Experiment gives V3Rh (Pm-3n, A15) a unit cell of a = 4.79 Å. Experiment gives BaIrO3 (5H, 298 K) a unit cell of a = 9.96 Å, b = 5.74 Å, c = 13.8 Å. Experiment gives Sr2Si0.95B0.05O4 (α'-Sr2SiO4, nominal composition) a unit cell of a = 7.04 Å, b = 5.62 Å, c = 9.71 Å. Experiment gives EuPbBi2S5 (orthorhombic) a unit cell of a = 19.09 Å, b = 23.79 Å, c = 4.05 Å. Experiments find that Ca5(AsO4)3OH (P63/m, apatite) has a unit cell of c = 6.98 Å. Experiment gives CuNd3GeSe7 (hexagonal) a unit cell of c = 6.08 Å. Experiments find that Na (Im-3m, bcc) has a unit cell of a = 4.23 Å. Experiment gives CuZn (β, cI2) a unit cell of a = 3 Å. Experiments find that AcOCl (tetragonal) has a unit cell of a = 4.24 Å, c = 7.08 Å. Experiment gives La3Ni13B2 (P6/mmm, 298 K) a unit cell of a = 5.09 Å. Experiments find that W2C (β'' (hexagonal)) has a unit cell of a = 5.18 Å, c = 4.72 Å. Experiments find that Cu2MnIn (Fm-3m, L2_1 Heusler) has a unit cell of a = 6.21 Å. Experiments find that NaBrO3 (NaCl type (radical centres)) has a unit cell of a = 6.69 Å. Experiment gives La1.06Fe4B4 (298 K) a unit cell of a = 7.22 Å. Experiment gives Ti0.521C0.175N0.304 (Fm-3m, film, NaCl type, strained arc-deposited coating, composition by EDS) a unit cell of a = 4.27 Å. Experiment gives Tl2Mo15Se19 (rhombohedral In2Mo15Se19 type) a unit cell of a = 9.8 Å, c = 58.23 Å. Experiment gives Zr0.5Nb0.5C (before irradiation) a unit cell of a = 4.58 Å. Experiments find that Y (hex) has a unit cell of a = 3.65 Å. Experiments find that Rb1.5K1.5C60 (fcc) has a unit cell of a = 14.34 Å. Experiments find that ErBr3 (R-3, FeCl3 type) has a unit cell of a = 7.04 Å, c = 19.15 Å. Experiment gives Ag3Pb2Sb3S8 (diaphorite, monoclinic) a unit cell of c = 5.9 Å. Experiment gives CrPO4 (orthorhombic) a unit cell of a = 6.11 Å, b = 7.77 Å, c = 5.15 Å. Experiments find that Zr0.8212Y0.3576O2.1788 (cubic, 17.88 mol% Y2O3) has a unit cell of a = 5.16 Å. Experiment gives BP (cF8) a unit cell of a = 4.54 Å.